Laboratory data

As2O3 (Fd-3m, arsenolite, 298 K) by measurement -> density 3.9 g/cm³
W3V5O20 (C2/m, monoclinic, R-Nb2O5 type) by measurement -> density 5.2 g/cm³
Na1.67Mn0.61Ti1.37F7 (face-centred cubic, pyrochlore-like) by measurement -> density 3 g/cm³
Nb3B2 (tetragonal, theoretical density from lattice) by measurement -> density 8 g/cm³
Ag3AsS3 by measurement -> density 5.6 g/cm³
Cu5FeS4 (bornite, natural mineral, given as specific gravity) by measurement -> density 5.1 g/cm³
BeO (theoretical (full) density) by measurement -> density 3 g/cm³
PbO (295 K) by measurement -> density 9.1 g/cm³
Mg2BN2Cl (powder, orthorhombic, X-ray density) by measurement -> density 2.4 g/cm³
B4C (whisker, printed as relative density) by measurement -> density 2.5 g/cm³
NaAlSi2O6(H2O) (analcime, printed as specific gravity) by measurement -> density 2.2 g/cm³
Nd4InSbSe9 (tetragonal, X-ray density) by measurement -> density 6.4 g/cm³